Values from experiment

Experiments find that Hg0.691Cd0.309Te (from refractive index peak position, bulk sample, infrared spectroscopic ellipsometry, 298 K) has a band gap of 0.32 eV.
Experiments find that C (monolayer, graphene, epitaxial monolayer on SiC, substrate-induced gap) has a band gap of 0.26 eV.
Experiments find that SrO has a band gap of 6.0 eV.
Experiments find that C (diamond, indirect) has a band gap of 5.48 eV.
Experiment gives GaAs (direct, at the zone centre) a band gap of 1.52 eV.
Experiments find that Hg2GeSe4 (low-temperature tetragonal) has a band gap of 1.17 eV.
Experiment gives CdS (bulk, absorption threshold near 515 nm) a band gap of 2.4 eV.
Experiment gives TlSbS2 (direct) a band gap of 1.67 eV.
Experiment gives CdGa2S2Se2 (direct, absorption, 300 K) a band gap of 2.67 eV.
Experiment gives Ga2O3 (C2/m, β, commonly accepted value) a band gap of 4.85 eV.
Experiment gives TiO2 (P42/mnm, rutile, bulk value) a band gap of 3.0 eV.
Experiments find that InP (300 K) has a band gap of 1.26 eV.
Experiment gives RbF (Fm-3m, NaCl structure) a band gap of 10.3 eV.
Experiments find that CuIn0.73Ga0.27Se2 (film) has a band gap of 1.11 eV.
Experiment gives GaAs (film, nominal junction gap) a band gap of 1.4 eV.
Experiments find that PbTe (Fm-3m, NaCl type, approximate) has a band gap of 0.32 eV.